Laboratory data

As measured, TiN (FCC) is found to have a density of 5.44 g/cm³.
CoO was studied experimentally, and its density equals 6.45 g/cm³.
As measured, CoBe is found to have a density of 6.307 g/cm³.
Mg6Cr2(CO3)(OH)16(H2O)4 (stichtite, measured specific gravity) was studied experimentally, and its density equals 2.16 g/cm³.
Na12Ca3Fe2Si12O36 (Pnnm, imandrite, natural mineral, Fe partly substituted by Mn, Ti, Zr) was studied experimentally, and its density equals 2.93 g/cm³.
ScB2C2 (Pbam, from unit cell) was studied experimentally, and its density equals 3.35 g/cm³.
As measured, Mg2CoH5 is found to have a density of 2.82 g/cm³.
As measured, Tl2LaBr5 (5% Ce-doped) is found to have a density of 5.9 g/cm³.
As measured, UN2 (cubic, theoretical density) is found to have a density of 11.73 g/cm³.
NiSe2 (cubic, 293 K) was studied experimentally, and its density equals 6.795 g/cm³.
As measured, Ca3N2 is found to have a density of 2.56 g/cm³.
As measured, Sb2S3 (stibnite) is found to have a density of 4.52 g/cm³.
As measured, CaAl2Si2O8 (298 K) is found to have a density of 2.76 g/cm³.
Ag2S (acanthite, printed as specific gravity) was studied experimentally, and its density equals 7.2 g/cm³.
In (298 K) was studied experimentally, and its density equals 7.286 g/cm³.
As measured, KCl (sylvite, approximate, 298 K) is found to have a density of 1.99 g/cm³.
MnUO4 (Imma) was studied experimentally, and its density equals 7.54 g/cm³.
PbTiO3 was studied experimentally, and its density equals 7.96 g/cm³.
As measured, BaSi2O5 is found to have a density of 3.73 g/cm³.
NiSb (P63/mmc, breithauptite, niccolite type, 298 K) was studied experimentally, and its density equals 8.639 g/cm³.
As measured, HgGa2Se4 (tetragonal) is found to have a density of 6.1 g/cm³.
NH4Fe(SO4)2(H2O)12 (cubic phase I) was studied experimentally, and its density equals 1.713 g/cm³.
GeAs2Te4 (trigonal) was studied experimentally, and its density equals 6.26 g/cm³.
As measured, K2Mn(NH2)4 (X-ray density) is found to have a density of 1.91 g/cm³.